## MnTe (P63/mmc, (0001) face, NiAs type)
Measured results
Vickers hardness: 108 kgf/mm²

## Pt0.768Rh0.205Au0.027 (293 K)
Measured results
Vickers hardness: 140 kgf/mm²